Laboratory data

- InAs (p-type; C-V method said to underestimate barrier, with Au, 77 K): Schottky barrier for holes (lab-measured) 0.47 eV
- Si (p-type, with Ti): Schottky barrier for holes (lab-measured) 0.6 eV
- InP (in hydrogen, with Pt): Schottky barrier for holes (lab-measured) 0.91 eV
- SiC (4H, with Ni, 573 K): Schottky barrier for holes (lab-measured) 1.23 eV
- Si ((111) face, H-terminated p-Si, with Hg): Schottky barrier for holes (lab-measured) 0.8 eV
- CuInSe2 (effective barrier height, with Al): Schottky barrier for holes (lab-measured) 0.48 eV
- GaAs (vacuum-cleaved surface, with Pt, 77 K): Schottky barrier for holes (lab-measured) 0.48 eV
- GaSe (p-type, Au-GaSe-Al thin-flake structure, with Au): Schottky barrier for holes (lab-measured) 0.52 eV
- CdTe (film, back contact of CdS/CdTe solar cell, annealed at 580 C, with Mo): Schottky barrier for holes (lab-measured) 0.51 eV
- MoS2 (thin flake, gap minus electron barrier, with Ni): Schottky barrier for holes (lab-measured) 1.03 eV
- Se (amorphous, with Cu): Schottky barrier for holes (lab-measured) 1.1 eV
- C (Fd-3m, (001) face, diamond, hydrogen-terminated surface, with Mg): Schottky barrier for holes (lab-measured) 0.94 eV
- C (film, (100) face, diamond, B-doped CVD layer, oxidised surface, with Pt): Schottky barrier for holes (lab-measured) 2 eV
- Si ((111) face, epitaxial hexagonal ErSi2, with ErSi2): Schottky barrier for holes (lab-measured) 0.74 eV
- GaAs ((110) face, p-type, cleaved surface, Ag up to 20 monolayers, with Ag): Schottky barrier for holes (lab-measured) 0.35 eV
- Si (amorphous, film, a-Si:H, hydrogenated amorphous Si, p-type, no intentional insulating layer, with Yb): Schottky barrier for holes (lab-measured) 0.98 eV
- Si (amorphous, film, a-Si:H, hydrogenated amorphous Si, p-type, no intentional insulating layer, with Sc): Schottky barrier for holes (lab-measured) 0.97 eV
- HfO2 (film, valence band top relative to Pt Fermi level, with Pt): Schottky barrier for holes (lab-measured) 2.8 eV
- CdTe (interface Fermi level relative to valence-band maximum, with Al): Schottky barrier for holes (lab-measured) 0.68 eV
- Si (p-type, with Au): Schottky barrier for holes (lab-measured) 0.3 eV
- Ge (interface Fermi level relative to valence-band maximum, with Au): Schottky barrier for holes (lab-measured) 0.07 eV
- Si (p-type, with Pd): Schottky barrier for holes (lab-measured) 0.38 eV
- BN (p-type, chemically etched surface, with Au, 300 K): Schottky barrier for holes (lab-measured) 3.1 eV
- GaAs (p-type, after heat-induced Zn penetration of native oxide, with Zn): Schottky barrier for holes (lab-measured) 0.35 eV
- Si (p-type, 1e14 cm-3 doping, evaporated metal, with Cu, 298 K): Schottky barrier for holes (lab-measured) 0.71 eV
- InP ((100) face, p-type, chemically etched surface, with Co, 300 K): Schottky barrier for holes (lab-measured) 0.87 eV
- Si ((100) face, p-type, H-terminated surface, as-deposited, with Hf): Schottky barrier for holes (lab-measured) 0.56 eV
- Si (p+ Si contact, with Ti): Schottky barrier for holes (lab-measured) 0.61 eV
- Si ((111) face, p-type, 7x7 surface, Pb adlayer deposited at room temperature, with Pb, 298 K): Schottky barrier for holes (lab-measured) 0.25 eV
- Si ((110) face, epitaxial (110) silicide, tentatively 8-fold interface, with CoSi2): Schottky barrier for holes (lab-measured) 0.42 eV
- SiC (P63mc, (0001) face, 4H, annealed at 300 C, with Ni): Schottky barrier for holes (lab-measured) 1.49 eV
- SiC (P63mc, 6H, p-type, with Ni): Schottky barrier for holes (lab-measured) 1.36 eV